CeRhGe3 has a band gap of 0 eV. It is a metal. LaRhSi2 has a band gap of 0 eV. It is a metal. Rh3Te4 is a metallic conductor, and has no band gap. LaRhO3 exhibits a band gap of approximately 1.6 eV.